Reported measurements

## CuInS2 (n-type, Cu/In = 0.89, A exciton, 4.2 K)
Experimental results
exciton binding energy: 16 meV

## GaSb (298 K)
Experimental results
exciton binding energy: 2 meV

## GaAs (bulk free exciton)
Experimental results
exciton binding energy: 4.7 meV

## GaN (P63mc, film, wurtzite, approximate)
Experimental results
exciton binding energy: 30 meV

## GaSe
Experimental results
exciton binding energy: 20 meV

## Cu2O (n=1 exciton, approximate)
Experimental results
exciton binding energy: 150 meV

## ZnSe (bulk, approximate value)
Experimental results
exciton binding energy: 20 meV

## CsCu2I3
Experimental results
exciton binding energy: 346 meV

## GaAs (exciton Rydberg energy)
Experimental results
exciton binding energy: 4.2 meV

## CdS (at or below 4.2 K)
Experimental results
exciton binding energy: 28 meV

## CuGaSe2 (I-42d, chalcopyrite, low temperature, from n=1 to n=2 separation)
Experimental results
exciton binding energy: 13 meV

## GaN (anisotropically strained sample, low temperature)
Experimental results
exciton binding energy: 29 meV

## Si (low temperature)
Experimental results
exciton binding energy: 14.3 meV

## GaP
Experimental results
exciton binding energy: 19.5 meV

## InSb (F-43m, zincblende)
Experimental results
exciton binding energy: 0.6 meV

## Ga0.47In0.53As
Experimental results
exciton binding energy: 2.7 meV